{"formula": "Ag (film, at 300 nm, 298 K)", "source": "measured", "refractive index": 1.2}